Experimental results

By experiment, one obtains for GaAs (F-43m, zincblende, valence band top to Gamma1 point) a valence band width of 12.9 eV.
By experiment, one obtains for Au a valence band width of 9.4 eV.
By experiment, one obtains for La1.8Sr0.2CuO4 a valence band width of 4.7 eV.